Experiment gives UO3 (δ, 298 K) a formation enthalpy of -290 kcal/mol.
Experiment gives KIO4 (298 K) a formation enthalpy of -112.8 kcal/mol.
Experiments find that NbO2 (deformed rutile, third-law analysis of data at 1673-1823 K, 298.15 K) has a formation enthalpy of -190.4 kcal/mol.
Experiments find that SiO2 (tridymite, 298 K) has a formation enthalpy of -216.1 kcal/mol.
Experiments find that HBO2 (II, monoclinic, 298 K) has a formation enthalpy of -189.8 kcal/mol.
Experiments find that CuFe2O4 (298 K) has a formation enthalpy of -230.69 kcal/mol.
Experiment gives FeBr2 a formation enthalpy of -58.7 kcal/mol.
Experiment gives CoSi (P213, FeSi type) a formation enthalpy of -24 kcal/mol.
Experiment gives Na2PtBr6(H2O)6 (298 K) a formation enthalpy of -650.1 kcal/mol.
Experiments find that Sr3UO6 (298 K) has a formation enthalpy of -760.2 kcal/mol.
Experiments find that Hg2Na3 (298 K) has a formation enthalpy of -20.7 kcal/mol.
Experiment gives InN (298.15 K) a formation enthalpy of -4.1 kcal/mol.